Values from experiment

Researchers measured La2CuO4 (ceramic, Fe probe at Cu site, 0.5% Fe substituted, approximate value, for Fe, 4.2 K) and found that its hyperfine field is 48 T.